Values from experiment

formula	Young's modulus (experimental) [GPa]
Ti3SiC2 (P63/mmc)	322
ZrN (ceramic)	320
Si (film, LPCVD polycrystalline film, 0.2 um thick, deposited at 630 C)	160
Pt60Ni15P25 (amorphous, melt-spun wire)	93.5
Al2O3 (ceramic, 99% Al2O3 commercial ceramic)	345
Si3N4 (ceramic, sintered, density 3.15 g/cm3)	330
Zn (hexagonal, 298 K)	94
Fe (along [110], 298 K)	210